formula, source, band gap [eV]
Al2O3 (298 K), experimental, 8.3
"AgGaGe3S8 (orthorhombic, after annealing)", experimental, 2.9
ZnO (298 K), experimental, 3.5
"SiC (P63mc, 6H, below 5 K)", experimental, 3.02